Measured properties

Ni3Sn4 (293 K) by measurement -> thermal conductivity 19.6 W/(m K)
Mo by measurement -> thermal conductivity 146.44 W/(m K)
CdSb (p-type, along [001], 100 K) by measurement -> thermal conductivity 4.9 W/(m K)
Pt0.779Rh0.221 (373 K) by measurement -> thermal conductivity 36.8 W/(m K)
BeO (approximate value) by measurement -> thermal conductivity 230 W/(m K)
Au (300 K) by measurement -> thermal conductivity 317.1 W/(m K)
Al2O3 (ceramic, 99.9% alumina, transparent grade, 673 K) by measurement -> thermal conductivity 13.4 W/(m K)
WC by measurement -> thermal conductivity 126 W/(m K)
Fe3O4 (bulk, approximate value, 300 K) by measurement -> thermal conductivity 6 W/(m K)
Cu (residual resistivity ratio 100, 300 K) by measurement -> thermal conductivity 396.3 W/(m K)
Sn (293 K) by measurement -> thermal conductivity 65.73 W/(m K)
Cd (at 0 or 20 °C, along c) by measurement -> thermal conductivity 84 W/(m K)
SiO2 (quartz, in the basal plane, 800 K) by measurement -> thermal conductivity 3.12 W/(m K)
Al (commercial high purity, 298 K) by measurement -> thermal conductivity 230 W/(m K)
PbSe (polycrystal, lattice part, n-type, doped with 0.34% PbCl2, spark plasma sintered, 923 K) by measurement -> thermal conductivity 0.9 W/(m K)
Ge (n-type doped, substrate measured beneath Ge:Mn film, 260 K) by measurement -> thermal conductivity 81.2 W/(m K)
SiO2 (amorphous, transparent silica glass, 100 K) by measurement -> thermal conductivity 0.684 W/(m K)
C (film, diamond, electron-assisted CVD coating, approximate value) by measurement -> thermal conductivity 1100 W/(m K)
Cu0.893Ni0.107 (composition converted from wt%, 373 K) by measurement -> thermal conductivity 75.3 W/(m K)
BeO (density 3010 kg/m3, fully dense, 1073 K) by measurement -> thermal conductivity 27.01 W/(m K)
Cu0.902Zn0.098 (α (fcc), 90-10 brass by weight, 293 K) by measurement -> thermal conductivity 190 W/(m K)
AlN (ceramic) by measurement -> thermal conductivity 230 W/(m K)
ThO2 (sample density 9110 kg/m3, 2000 K) by measurement -> thermal conductivity 2.5 W/(m K)
AgBr (cubic, 500 K) by measurement -> thermal conductivity 0.57 W/(m K)